## Ge (acceptor, for Au)
Measured results
defect level below the conduction band: 0.05 eV